Laboratory data

| formula | unit cell, experimental |
|---|---|
| (NO2)Hf(NO3)5 (I41/a, 170 K) | a = 13.766 Å, c = 26.518 Å |
| Ba8CoNb6O24 (P-3m1, 8H perovskite) | a = 5.79 Å, c = 18.894 Å |
| Y(OH)2Cl (Y(OH)2Cl type, orthorhombic) | a = 6.244 Å, b = 12.045 Å, c = 3.605 Å |
| Pr3Co13B2 (P6/mmm, 298 K) | a = 5.067 Å |
| Ce(NH4)2(PO3)5 (triclinic) | a = 7.241 Å, b = 13.314 Å, c = 7.241 Å |
| Mg3As2 (cubic) | a = 12.33 Å |
| Cu2OCl2 | a = 9.699 Å, b = 9.603 Å, c = 7.462 Å |
| Ta3B4 (Cr3B4 type) | a = 3.284 Å, b = 13.98 Å, c = 3.129 Å |
| CoP (MnP type, Pbnm setting) | a = 5.588 Å, b = 5.066 Å, c = 3.274 Å |
| PbPtF6 (R-3m, powder, BaGeF6 type) | a = 7.23 Å, c = 7.07 Å |
| Fe2CrO4 (Fd-3m, spinel, 298 K) | a = 8.379 Å |
| KBiS2 (Fm-3m, B1) | a = 6.01 Å |